Reported measurements

| compound | electron mass [m_e], measured |
|---|---|
| Ge (Fd-3m, diamond, longitudinal) | 1.58 |
| CdS (0 K) | 0.2 |
| InSb (F-43m, zincblende) | 0.0137 |
| Ge (L-point valley, transverse) | 0.082 |
| InSb (6.4e+17 carriers per cm³, n-type, mass at Fermi level, nonparabolic band; measured at either 77 or 296 K) | 0.029 |
| In2Te3 (α, 556 K) | 0.67 |
| HgTe (F-43m, polycrystal, 5.4e+17 carriers per cm³, zincblende, 373 K) | 0.029 |
| Cd2GeO4 (amorphous, film, degenerately doped, Drude analysis) | 0.33 |
| PbTe (band edge, longitudinal, 4 K) | 0.24 |
| InSb (F-43m, zincblende) | 0.01 |
| Ge (transverse, 300 K) | 0.082 |
| CdS (P63mc, wurtzite, almost isotropic) | 0.19 |
| Bi2Te3 (rhombohedral, density-of-states) | 0.58 |
| AlSb (cubic (Td), transverse) | 0.26 |
| ZnSe (cubic) | 0.16 |
| SiC (R3m, 15R, n-type, N-doped 6e16 cm-3, along c, 298 K) | 0.27 |